In the laboratory, Cr (whisker, along its axis) shows a Young's modulus of 245 GPa.
According to lab measurements, Si (film, undoped polycrystalline LPCVD film, 50 nm indentation depth) has a Young's modulus of 167 GPa.
According to lab measurements, Al2O3 (ceramic, corundum, approximate, transparent sintered, sub-micron grains) has a Young's modulus of 400 GPa.
In the laboratory, Nd (polycrystal, 298 K) shows a Young's modulus of 42 GPa.